Reported measurements

compound & method & melting point [°C] \\
\hline
RbAl(SO4)2(H2O)12 (Pa-3, cubic H4_13 type) & experiment & 99 \\
HCl (solid) & experiment & -112.5 \\
YCl3 & experiment & 710 \\
PF5 & experiment & -94 \\